Measured properties

compound, source, bulk modulus [GPa]
Tl (measurement temperature between 1 and 300 K), experimental, 35.9
"Ge (polycrystal, isotropic aggregate average computed from measured single-crystal constants, 300 K)", experimental, 76
"NaCl (isothermal, 298 K)", experimental, 23.6
"C6N9H3(HCl) (P63/m, graphitic ILB0, third-order Birch-Murnaghan fit up to 21 GPa)", experimental, 32.8
"Al (Fm-3m, fcc, 298 K)", experimental, 72
"Ni2SiO4 (Fd-3m, spinel (ringwoodite), anhydrous, K' fixed at 4.8)", experimental, 233
Ga (orthorhombic), experimental, 56.1
"V2O3 (R-3c, karelianite, corundum type, 300 K)", experimental, 175
"Si (Fd-3m, Si-I (cubic diamond), pressure derivative 4)", experimental, 108
"Ge (from single-crystal stiffnesses, 73 K)", experimental, 76.8
"Au (fcc, 298 K)", experimental, 173.5
"Ne (solid, extrapolated from 4.7-110 GPa data)", experimental, 1.097
Ba8Si46 (type-I clathrate), experimental, 93
"Fe2SiO4 (Pnma, fayalite (olivine), adiabatic, from single-crystal data)", experimental, 137.6
Rb (isothermal), experimental, 2.301
"BaF2 (frankdicksonite, adiabatic, 298 K)", experimental, 57.8
"GdMnO3 (Pnma, orthorhombic, Birch-Murnaghan fit, K0' free, 298 K)", experimental, 190
"BaF2 (Fm-3m, fluorite, adiabatic, 298 K)", experimental, 58.12
"BeO (ceramic, α, 99.5% pure, density 2.90 g/cm3)", experimental, 241
"Ge (Fd-3m, diamond, 300 K)", experimental, 75
"Cu (Hill average from measured single-crystal constants, 298 K)", experimental, 138.3
"HgIn2Te4 (I-42m, defect stannite)", experimental, 29.9
In (298 K), experimental, 39.23
"Al2O3 (ceramic, 99% alumina, sintered, not fully dense)", experimental, 200
"CdTe (6-coordinate, high-pressure phase)", experimental, 68.7
"Sr (Fm-3m, fcc)", experimental, 11.6
Fe (500 K), experimental, 159.8
MgF2 (PdF2 type), experimental, 123
"MgAl2O4 (Fd-3m, spinel, adiabatic)", experimental, 202
Cu (293 K), experimental, 138
Al70.4Pd21.2Mn8.4 (quasicrystal), experimental, 110
NaCl (298 K), experimental, 26.4